{"formula": "CoO (minimum just below the Néel temperature, 256 K)", "source": "experimental", "Young's modulus [GPa]": 64}
{"formula": "BaB2O4 (β)", "source": "experimental", "Young's modulus [GPa]": 30}
{"formula": "Pd (Fm-3m, fcc, 293 K)", "source": "experimental", "Young's modulus [GPa]": 121}
{"formula": "BN (ceramic, hexagonal, hot-pressed, anisotropic, perpendicular direction, 296 K)", "source": "experimental", "Young's modulus [GPa]": 34}